Measured properties

compound & method & work function [eV] \\
\hline
Mo ((100) face, bcc) & experiment & 4.4 \\
Nb3B2 & experiment & 3.3 \\
As (R-3m, α (grey)) & experiment & 4.79 \\
C (graphite, approximate value) & experiment & 4.8 \\
Mo2B5 (extrapolated to 0 K from linear high-temperature dependence) & experiment & 3.7 \\
SrO (effective thermionic work function at T, 1050 K) & experiment & 2.12 \\
W (Im-3m, bcc, apparent work function) & experiment & 4.55 \\
ZrC (298 K) & experiment & 3.2 \\
Au (clean surface in vacuum) & experiment & 5.1 \\
Ag ((110) face) & experiment & 4.1 \\
Ni2Si (polycrystal) & experiment & 4.79 \\
Bi & experiment & 4.4 \\